Values from experiment

[lab-measured] Ce0.6Tb0.4O2 (oxygen-deficient): unit cell = a = 5.394 Å
[lab-measured] KMnO4 (orthorhombic): unit cell = a = 7.41 Å, b = 9.09 Å, c = 5.72 Å
[lab-measured] Ce0.91Ca0.09O1.91 (Fm-3m, powder, fluorite): unit cell = a = 5.416 Å
[lab-measured] Ni2PSn (Ni2PSn type, annealed at 700 °C, in Ni-P-Sn multiphase sample): unit cell = b = 3.595 Å
[lab-measured] NdCo4B4 (298 K): unit cell = a = 7.05 Å
[lab-measured] K2MnO4: unit cell = a = 7.667 Å, b = 5.895 Å, c = 10.359 Å
[lab-measured] N2 (P213, α, phase stable at or below 35.4 K): unit cell = a = 5.667 Å
[lab-measured] MoS2 (in-plane surface lattice): unit cell = a = 3.2 Å